Values from experiment

[measured] N (solid, heat of atomization of solid at melting point): cohesive energy = 4.94 eV per atom
[measured] K (bcc): cohesive energy = 0.94 eV per atom
[measured] Lu (P63/mmc, hcp): cohesive energy = 4.3 eV per atom
[measured] Mg (P63/mmc, hcp, 0 K): cohesive energy = 1.53 eV per atom
[measured] O (solid, at 298.15 K or the melting point, whichever is lower): cohesive energy = 2.6 eV per atom
[measured] Tb (standard sublimation enthalpy): cohesive energy = 3.89 eV per atom
[measured] Co (hcp): cohesive energy = 4.39 eV per atom
[measured] W: cohesive energy = 8.74 eV per atom
[measured] I (enthalpy of atomisation from standard state, 298 K): cohesive energy = 1.11 eV per atom
[measured] NaBr (Fm-3m, NaCl type): cohesive energy = 3 eV per atom
[measured] In: cohesive energy = 2.51 eV per atom
[measured] In (sublimation energy): cohesive energy = 2.5 eV per atom
[measured] Fe (Im-3m, bcc): cohesive energy = 4.32 eV per atom
[measured] Sr: cohesive energy = 1.73 eV per atom
[measured] LiBr (Fm-3m, NaCl type): cohesive energy = 3.23 eV per atom
[measured] Al (sublimation energy): cohesive energy = 3.23 eV per atom
[measured] RbCl: cohesive energy = 3.3 eV per atom
[measured] O (solid, at 298.15 K or melting point, whichever is lower): cohesive energy = 2.6 eV per atom
[measured] Au (0 K): cohesive energy = 3.78 eV per atom
[measured] I (0 K): cohesive energy = 1.11 eV per atom
[measured] La2Te3: cohesive energy = 4.76 eV per atom
[measured] MgO: cohesive energy = 5.14 eV per atom
[measured] C (sublimation enthalpy): cohesive energy = 7.39 eV per atom
[measured] Mg (hcp): cohesive energy = 1.52 eV per atom